Laboratory data

As measured, B (T-192 (tetragonal)) is found to have a density of 2.366 g/cm³.
LiH (Fm-3m, NaCl type) was studied experimentally, and its density equals 0.769 g/cm³.
As measured, MnSiO3 (rhodonite) is found to have a density of 3.6 g/cm³.
As measured, UO2(TeO3) (Pca21, schmitterite) is found to have a density of 6.91 g/cm³.